Values from experiment

Experiment gives InSb (F-43m, zincblende) a pressure slope of the gap of 150 meV/GPa.

Experiment gives CdGeAs2 (I-42d, chalcopyrite, absorption, 300 K) a pressure slope of the gap of 93 meV/GPa.

Experiment gives MoS2 (monolayer, CVD-grown, on substrate, direct, photoluminescence, 298 K) a pressure slope of the gap of 30 meV/GPa.

Experiments find that Si (amorphous, film, sputtered, average shift of absorption edge up to 48 kbar, optical absorption) has a pressure slope of the gap of -10 meV/GPa.

Experiment gives ZnO (P63mc, wurtzite, direct gap) a pressure slope of the gap of 25 meV/GPa.

Experiments find that As2Se3 (shift of optical absorption edge, optical absorption, 274 K) has a pressure slope of the gap of -140 meV/GPa.

Experiments find that GaP (amorphous, film, optical (Tauc) gap, hydrostatic, annealed, 298 K) has a pressure slope of the gap of 2 meV/GPa.

Experiments find that TlSe (TlSe type, indirect gap, optical absorption) has a pressure slope of the gap of -200 meV/GPa.

Experiment gives GaAs (F-43m, zincblende) a pressure slope of the gap of 126 meV/GPa.

Experiments find that GaAs (direct gap at zone centre) has a pressure slope of the gap of 107 meV/GPa.

Experiment gives ZnTe a pressure slope of the gap of 105 meV/GPa.

Experiments find that SrSi2 (P4332, SrSi2 type) has a pressure slope of the gap of -8.8 meV/GPa.